Experiment gives LaInAu2 (tetragonal, cell doubled relative to CsCl cell, 298 K) a unit cell of a = 7.05 Å, c = 7.32 Å.
Experiments find that SrMn0.98Fe0.02O3 (P63/mmc, powder, hexagonal) has a unit cell of c = 9.1 Å.
Experiments find that Mg2(OH)B2O4(OH) (szaibelyite, natural mineral, Mg1.88Fe0.042Mn0.01Ca0.05, 0.2 H2O) has a unit cell of a = 12.56 Å, b = 10.42 Å, c = 3.13 Å.
Experiments find that CoAl2O4 (Fd-3m, H1_1 (spinel type)) has a unit cell of a = 8.1 Å.
Experiments find that C60 (fcc buckminsterfullerene) has a unit cell of a = 14.14 Å.
Experiments find that Gd3Sc2Al3O12 (Ia-3d, garnet, Czochralski crystal from stoichiometric melt, crystal itself somewhat off-stoichiometric) has a unit cell of a = 12.39 Å.
Experiments find that InSe (ε) has a unit cell of c = 16.7 Å.
Experiments find that Nb0.5Hf0.5 (polycrystal, bcc, cold-worked single-phase solid solution) has a unit cell of a = 3.42 Å.
Experiment gives Ti3SnC2 (P63/mmc) a unit cell of a = 3.14 Å, c = 18.6 Å.
Experiments find that SrZn5 (SrZn5 type, oP24) has a unit cell of a = 13.15 Å, b = 5.32 Å, c = 6.72 Å.
Experiment gives KGdGeS4 (monoclinic) a unit cell of a = 6.5 Å, b = 6.67 Å, c = 8.64 Å.
Experiment gives Kr (Fm-3m, fcc, solidified gas) a unit cell of a = 5.81 Å.